With a band gap of 5.8 eV, ZrO2 is an insulator.

Zr3Tl has no band gap: it is a metal.

The band gap of Zr5Ge3 is 0 eV, as it is metallic.

IrSiZr is metallic, so its band gap is 0 eV.